Researchers measured CuCl2 and found that its melting point is 596 °C.

When CO2 (solid, at 5.2 atm, sublimes at 1 atm) is measured, the melting point is -56.6 °C.

Researchers measured Fe3O4 (Fd-3m, inverse spinel) and found that its melting point is 1600 °C.

Researchers measured WF6 and found that its melting point is 2.05 °C.

When GaBr3(POBr3) is measured, the melting point is 154 °C.

Researchers measured B2H5Br and found that its melting point is -104.2 °C.

When CsAl(SO4)2(H2O)12 is measured, the melting point is 117 °C.

Researchers measured Cd3Sb2 (metastable phase, maximum of metastable liquidus) and found that its melting point is 424 °C.

Researchers measured NdGaO3 and found that its melting point is 1670 °C.

When Pd0.511Ag0.336Au0.123Pt0.031 is measured, the melting point is 1371 °C.

When TlCl3 (loses chlorine above 40 C) is measured, the melting point is 155 °C.

Researchers measured RbGa2Br7 (incongruent) and found that its melting point is 125 °C.

When Na2Al22O34 (β-alumina) is measured, the melting point is 2050 °C.

When MgTi2O5 is measured, the melting point is 1649 °C.

When KAlSi3O8 (orthoclase, incongruent, forms leucite) is measured, the melting point is 1150 °C.

When MgO (commercial fused magnesia) is measured, the melting point is 2800 °C.

Researchers measured B2O3 (crystalline) and found that its melting point is 460 °C.

When SmF3 (Pnma, YF3 type) is measured, the melting point is 1306 °C.

Researchers measured Pt and found that its melting point is 1774 °C.

When MoB4 (hexagonal) is measured, the melting point is 1800 °C.

When CaCr2O4 is measured, the melting point is 2100 °C.

When Se (grey (metallic)) is measured, the melting point is 217 °C.

Researchers measured ZrO2 and found that its melting point is 2750 °C.

Researchers measured TaN (film, fcc) and found that its melting point is 3090 °C.

Researchers measured CaMgSiO4 (monticellite) and found that its melting point is 1490 °C.

When Rb4Ag4Sn2(P2Se6)3 (monoclinic, congruent, approximate) is measured, the melting point is 568 °C.

Researchers measured Te and found that its melting point is 446 °C.

When CrS is measured, the melting point is 1550 °C.

Researchers measured Ge2Sb2Te5 and found that its melting point is 616 °C.

When NaI is measured, the melting point is 651 °C.

Researchers measured KTl (incongruent, peritectic) and found that its melting point is 268 °C.

When S (yellow) is measured, the melting point is 119 °C.